Laboratory data

ThB2O5 (C2/m, at 589.3 nm, monoclinic, least principal value, 298 K) by measurement -> refractive index 1.729
PbCrO4Pb(OH)2 (at 589 nm, middle principal value) by measurement -> refractive index 2.7
SrSO4 (at 486 nm, celestine, greatest principal value, 293 K) by measurement -> refractive index 1.637
Al2O3 (film, at 550 nm, ion-beam-assisted deposition, unheated substrate) by measurement -> refractive index 1.67
AlO(OH) (at 589 nm, diaspore (α), anisotropic crystal) by measurement -> refractive index 1.72
NiSO4(H2O)6 (at 589.3 nm, 297 K) by measurement -> refractive index 1.511
BaPd(OH)4(H2O) (orthorhombic, least principal value) by measurement -> refractive index 1.65
Na0.14Ca0.86Al1.86Si2.14O8 (at 589 nm, bytownite (plagioclase), natural mineral, minor K and Fe, least principal value) by measurement -> refractive index 1.5713
CaMn(HAsO4)2(H2O)2 (at 589 nm, middle principal value) by measurement -> refractive index 1.624
LiNbO3 by measurement -> refractive index 2.25
LiRbB4O7 (at 700.5 nm, greatest principal value, 298 K) by measurement -> refractive index 1.5405
NaAlSi3O8 (at 589 nm, high-temperature albite, synthetic, middle principal value) by measurement -> refractive index 1.532
ZrO2 (film, at 250 nm, deposited film, not fully dense) by measurement -> refractive index 2.307
Si (Fd-3m, at 800 nm, diamond, 300 K) by measurement -> refractive index 3.679
K2Na4Ca3Ti2Be4Si12O38 (Fddd, odintsovite, white light, middle principal value) by measurement -> refractive index 1.644
Si (average value) by measurement -> refractive index 3.4